plutonium (Pu)
Band gap: 0 eV

plutonium monocarbide (PuC)
Band gap: 0 eV

RbSb
Band gap: 0.88 eV

Rb2Au2Cd2S4
Band gap: 2.81 eV